Reported measurements

formula	unit cell (measured)
H2O (ice V, high-pressure phase recovered to zero pressure, 98 K)	a = 9.22 Å, b = 7.54 Å, c = 10.35 Å
H2S (Fm-3m, cubic)	a = 5.78 Å
K0.5Na0.5NbO3 (Pm-3m, cubic perovskite, 674 K)	a = 3.993 Å
SbBr3	a = 10.162 Å, b = 12.388 Å, c = 4.459 Å
CrC (Fm-3m, NaCl type)	a = 4.03 Å
Fe3O4 (magnetite, inverse spinel)	a = 8.395 Å
PbI2 (R-3m, CdCl2 type)	a = 4.557 Å
LaFe11.2Si1.8 (Fm-3c, NaZn13 type)	a = 11.463 Å
Hf (cph)	a = 3.19 Å
Li8PuO6 (R-3, Li8SnO6 type)	a = 5.64 Å, c = 15.95 Å
CaTiO3 (orthorhombic perovskite)	a = 5.381 Å, b = 5.443 Å, c = 7.645 Å
LaOCl (P4/nmm, powder, PbFCl type, 640 K)	a = 4.141 Å, c = 6.911 Å
Ni2Ga (P63/mmc, B8)	a = 3.99 Å, c = 4.97 Å
AgDyS2 (monoclinic AgYbS2 type)	a = 7.68 Å, c = 12.05 Å
Ga (orthorhombic)	a = 4.53 Å
Cu4SnS6 (erazoite)	a = 3.756 Å, c = 32.91 Å
NH4BF4	a = 7.272 Å, b = 9.063 Å, c = 5.686 Å
WSi2 (C11 tetragonal)	a = 3.212 Å, c = 7.88 Å
MnS (F-43m, β, B3)	a = 5.606 Å
Mg (P63/mmc, polycrystal, hcp, minor phase in as-cast Mg-Ni-Cu(-Y) alloy)	a = 3.216 Å
MnHPO4(H2O)3	a = 10.44 Å, b = 10.87 Å, c = 10.22 Å
SrFe12O19 (P63/mmc, magnetoplumbite, along c, 298 K)	c = 23.1 Å
DyH2 (Fm-3m, fluorite type)	a = 5.201 Å
AlLi3N2 (E9_d)	a = 9.461 Å